| compound | superconducting temperature [K], experimental |
|---|---|
| Tl0.30WO3 (hexagonal tungsten bronze, onset) | 2.1 |
| Tl0.5Pb0.5Sr2Ca2Cu3O9 (Tl-1223, approximate onset of broad specific-heat anomaly) | 115 |
| Ti0.51Zr0.30Nb0.19 (cast and deformed) | 7.3 |